Reported measurements

Q: What thermal conductivity has been measured for Al2O3 (R-3c, sapphire, along a, 366.5 K)?
A: 26 W/(m K).

Q: What thermal conductivity has been measured for Si0.7Ge0.3 (n-type, doped thermoelectric alloy, 900 K)?
A: 3.93 W/(m K).

Q: What thermal conductivity has been measured for Sr0.9La0.1TiO3 (ceramic, n-type, Bi2O3 added in synthesis, 800 K)?
A: 1.764 W/(m K).

Q: What thermal conductivity has been measured for AlN (ceramic, 3% porosity, 0.8% oxygen, 300 K)?
A: 63 W/(m K).

Task: give the experimental result for Cu0.706Zn0.294 (cartridge brass, 70/30 by weight, 400 K).
Answer: thermal conductivity 137 W/(m K)

Task: give the experimental result for CrB2 (293 K).
Answer: thermal conductivity 31.8 W/(m K)

Task: give the experimental result for Cd.
Answer: thermal conductivity 110 W/(m K)

Q: What thermal conductivity has been measured for Cu (film, electrodeposited, 350 K)?
A: 370 W/(m K).

Task: give the experimental result for KCl (Fm-3m, rocksalt, 172 K).
Answer: thermal conductivity 12.8 W/(m K)

Task: give the experimental result for AlN (ceramic, sintered with 4.5% YLiO-CaO additive, 3.27 g/cm3).
Answer: thermal conductivity 170 W/(m K)

Task: give the experimental result for Re (273 to 373 K).
Answer: thermal conductivity 46.4 W/(m K)

Task: give the experimental result for Al2O3 (ceramic, α, 99.5% pure, bulk density 3.87 g/cm3, 1073 K).
Answer: thermal conductivity 6.28 W/(m K)